Experimental results

composition	density (measured) [g/cm³]
WCl5 (298 K)	3.9
TiO	4.9
Ta (polycrystal, vacuum beam melted sheet, 99.89% Ta)	17
(NH4)2HAsO4 (P21/c, monoclinic)	2